formula, source, density [kg/m³]
ZnO (hexagonal), experimental, 5610
SiC (trigonal), experimental, 3220
Ti (100 K), experimental, 4510
ZrSi2 (orthorhombic), experimental, 4880
W (293 K), experimental, 19400
"SrFe12O19 (P63/mmc, magnetoplumbite, theoretical density from X-ray cell, 298 K)", experimental, 5140
SrTiO3 (cubic), experimental, 5120
Ni, experimental, 8880
Pt0.8481Ir0.1519 (293 K), experimental, 21600
Ta (300 K), experimental, 16400
Zr (293 K), experimental, 6510
"U (β, 1000 K)", experimental, 18100
"(Fe0.52Ca0.01Mn0.46)3Al2Si3O12 (Ia-3d, garnet)", experimental, 4240
SnO2 (tetragonal), experimental, 6950
"Ti (P63/mmc, hcp)", experimental, 4540
Sm (293 K), experimental, 7530